Zn₅In₂S₈
Band-gap energy: 2.84 eV

Pb₇S₂Br₁₀
Band-gap energy: 2.0 eV